Reported measurements

composition & method & standard entropy [J/(mol K)] \\
\hline
UO2F2 (R-3m, 298.15 K) & experiment & 135.6 \\
AlF3 (298 K) & experiment & 66.23 \\